Laboratory data

Researchers measured HgBa2CuO4 (Hg-1201, highest reported, nominal oxygen content) and found that its superconducting temperature is 97 K.
When Tl0.5Pb0.5Sr2Ca2Cu3O9 (sharp transition) is measured, the superconducting temperature is 118 K.
Researchers measured YBa2Cu3O6.92 (zero resistance; oxygen content estimated from c-axis parameter) and found that its superconducting temperature is 92.5 K.
When YbBa2Cu3O7 (Pmmm, 123, maximum Tc; O7-delta) is measured, the superconducting temperature is 90 K.